{"formula": "Nd2Fe15Co2 (R-3m, polycrystal, rhombohedral Th2Zn17 type)", "source": "lab-measured", "magnetic order": "ferromagnetic"}
{"formula": "FeRh (Pm-3m, ferromagnetic above 328 K)", "source": "lab-measured", "magnetic order": "antiferromagnetic"}
{"formula": "La0.67Ba0.22Sr0.11MnO3 (Pnma, polycrystal)", "source": "lab-measured", "magnetic order": "ferromagnetic"}
{"formula": "Mn2.85Ga1.15 (I4/mmm, DO22)", "source": "lab-measured", "magnetic order": "ferrimagnetic"}
{"formula": "Fe7Se8 (3c superstructure)", "source": "lab-measured", "magnetic order": "ferrimagnetic"}
{"formula": "YBaCuFeO5 (low Fe/Cu disorder, two coexisting collinear phases, 10 K)", "source": "lab-measured", "magnetic order": "antiferromagnetic"}
{"formula": "UP0.75S0.25 (type IA)", "source": "lab-measured", "magnetic order": "antiferromagnetic"}
{"formula": "EuRu4Sb12 (Im-3, filled skutterudite)", "source": "lab-measured", "magnetic order": "ferromagnetic"}
{"formula": "RbFe(MoO4)2 (P-3, 120 degree spin order, easy-plane)", "source": "lab-measured", "magnetic order": "antiferromagnetic"}
{"formula": "GdBa2Cu3O7 (ceramic, Gd sublattice, oxygen-deficient O7-x)", "source": "lab-measured", "magnetic order": "antiferromagnetic"}
{"formula": "CrI3 (bilayer, undoped, interlayer order)", "source": "lab-measured", "magnetic order": "antiferromagnetic"}
{"formula": "Fe (γ (fcc))", "source": "lab-measured", "magnetic order": "antiferromagnetic"}
{"formula": "TbRu2Si2", "source": "lab-measured", "magnetic order": "antiferromagnetic"}
{"formula": "KNiPO4", "source": "lab-measured", "magnetic order": "antiferromagnetic"}
{"formula": "MnTe", "source": "lab-measured", "magnetic order": "antiferromagnetic"}
{"formula": "DyNi2B2C (low-field phase)", "source": "lab-measured", "magnetic order": "antiferromagnetic"}